Experimental results

KHg2 (Imma, α, KHg2 type, orthorhombic) by measurement -> density 8 g/cm³
S (gamma monoclinic) by measurement -> density 2 g/cm³
Tl6Pb32As70S140 (enneasartorite, calculated from X-ray cell) by measurement -> density 5.1 g/cm³
Ca3Fe2(SiO4)3 (andradite) by measurement -> density 3.8 g/cm³
HAuCl4 by measurement -> density 3.9 g/cm³
Na6MgB24O40(H2O)22 (P21/m, rivadavite, calculated from lattice constants) by measurement -> density 1.9 g/cm³
MoO2.4F0.6 (Pm-3m, cubic ReO3 structure, directly measured density) by measurement -> density 4.1 g/cm³
CaF2 (at 273 or 293 K) by measurement -> density 3.2 g/cm³
EuB6 by measurement -> density 4.9 g/cm³
Ba2Ni2Fe12O22 (Y-type hexagonal ferrite) by measurement -> density 5.4 g/cm³
La (γ, higher allotrope, not at 20 C) by measurement -> density 6 g/cm³
Mn12Si8O28(H2O)7 (ectropite) by measurement -> density 2.5 g/cm³
SiO2 (amorphous, film, deposited from TEOS at 700 C) by measurement -> density 2.2 g/cm³
GeO2 (amorphous) by measurement -> density 3.6 g/cm³
(NH4)2SO4 (mascagnite, given as specific gravity) by measurement -> density 1.8 g/cm³
NaCl (halite) by measurement -> density 2.1 g/cm³
Rb (specific gravity, water at 0 C = 1) by measurement -> density 1.5 g/cm³
AlPO4(H2O)2 (Pbca, variscite, calculated from X-ray cell) by measurement -> density 2.6 g/cm³
BeBr2 (orthorhombic, 298 K) by measurement -> density 3.5 g/cm³
C (graphite) by measurement -> density 2.3 g/cm³
NH4MnO4 (Pnma, 298 K) by measurement -> density 2.2 g/cm³
LaBr3 (hexagonal, Ce-doped scintillator host) by measurement -> density 5.1 g/cm³
CaSiO3 (wollastonite, triclinic) by measurement -> density 2.9 g/cm³
MnTiO3 (pyrophanite) by measurement -> density 4.5 g/cm³
HgBr2 (rhombic, 298 K) by measurement -> density 6.1 g/cm³
Na2MnGe2Se6 (tetragonal, X-ray density, 153 K) by measurement -> density 4.2 g/cm³
Lu2SiO5 (Ce- or Pr-doped) by measurement -> density 7.4 g/cm³
Os (hcp) by measurement -> density 23 g/cm³
Be (fibre) by measurement -> density 1.8 g/cm³
K3BP2 (monoclinic) by measurement -> density 1.8 g/cm³
CuMn6SiO12 (I41/acd, abswurmbachite, synthetic) by measurement -> density 5 g/cm³
NaGaO2 (Pna21, β-NaFeO2 type) by measurement -> density 3.9 g/cm³